Values from experiment

Q: What heat capacity has been measured for Eu2(SO4)3(H2O)8 (300 K)?
A: 147.1 cal/(mol K).

Task: give the experimental result for ZnCl2 (298.15 K).
Answer: heat capacity 17.05 cal/(mol K)

Task: give the experimental result for AuSn (298.15 K).
Answer: heat capacity 12.06 cal/(mol K)

Task: give the experimental result for NaCl (300 K).
Answer: heat capacity 12.05 cal/(mol K)

Q: What heat capacity has been measured for PbO (red, 298 K)?
A: 10.94 cal/(mol K).

Task: give the experimental result for MnO2 (mean value over a temperature interval, 298 K).
Answer: heat capacity 14.27 cal/(mol K)

Task: give the experimental result for Cr2(SO4)3 (273 to 373 K).
Answer: heat capacity 67.4 cal/(mol K)

Q: What heat capacity has been measured for SrBr2(H2O)1 (mean over temperature range, 276 to 370 K)?
A: 28.9 cal/(mol K).

Task: give the experimental result for U3O8 (mean value over a temperature interval, 295 K).
Answer: heat capacity 59.85 cal/(mol K)

Task: give the experimental result for Mn (298 K).
Answer: heat capacity 5.9 cal/(mol K)

Task: give the experimental result for Ag2SiO3 (amorphous, 298 K).
Answer: heat capacity 30.36 cal/(mol K)

Q: What heat capacity has been measured for NaCN (298 K)?
A: 16.4 cal/(mol K).

Task: give the experimental result for MgSO4 (298.15 K).
Answer: heat capacity 23.01 cal/(mol K)

Task: give the experimental result for Hg2I2 (yellow, 301 K).
Answer: heat capacity 23.44 cal/(mol K)

Q: What heat capacity has been measured for K4Fe(CN)6 (273 to 319 K)?
A: 80.1 cal/(mol K).

Task: give the experimental result for C (Fd-3m, diamond, 298 K).
Answer: heat capacity 1.5 cal/(mol K)